{"formula": "Na2MnFeF7 (two Fe sites unresolved, for Fe, 100 K)", "source": "experimental", "quadrupole splitting [mm/s]": 0.54}
{"formula": "Mn0.9Fe0.1Te2 (Pa-3, powder, pyrite, for Fe, 293 K)", "source": "experimental", "quadrupole splitting [mm/s]": 1.3}
{"formula": "AuSe (powder, β, Au(III) site, side-by-side doublet fit, minor α-AuSe and Au impurity, for Au)", "source": "experimental", "quadrupole splitting [mm/s]": 3.2}
{"formula": "Fe0.7Mn0.3PO4 (Pnma, η (heterosite), for Fe, 298 K)", "source": "experimental", "quadrupole splitting [mm/s]": 1.4}
{"formula": "FeN0.105 (Fm-3m, austenite, Fe with two nearest N and N in second shell (ordered-model fit), for Fe)", "source": "experimental", "quadrupole splitting [mm/s]": 0.95}
{"formula": "Ag5Fe3F14 (for Fe, 80 K)", "source": "experimental", "quadrupole splitting [mm/s]": 0.86}
{"formula": "Fe2O(NO3)4 (for Fe, 77 K)", "source": "experimental", "quadrupole splitting [mm/s]": 0.93}
{"formula": "AgAlTe2 (for Te)", "source": "experimental", "quadrupole splitting [mm/s]": 4.2}